Q: What unit cell has been measured for Y2GdSbO7 (Fd-3m, pyrochlore)?
A: a = 10.51 Å.

Q: What unit cell has been measured for K (Im-3m, bcc)?
A: a = 5.25 Å.

Task: give the experimental result for TmTe (Fm-3m, NaCl type, 298 K).
Answer: unit cell a = 6.35 Å

Q: What unit cell has been measured for PtSi (MnP type)?
A: a = 5.59 Å, b = 5.93 Å, c = 3.6 Å.

Task: give the experimental result for BeO.
Answer: unit cell a = 2.7 Å

Q: What unit cell has been measured for Mg2Ge (Fm-3m, fluorite type (C1))?
A: a = 6.39 Å.

Q: What unit cell has been measured for Cr3C2 (orthorhombic)?
A: a = 11.49 Å.

Q: What unit cell has been measured for Li10GeP2S12 (tetragonal)?
A: a = 8.72 Å.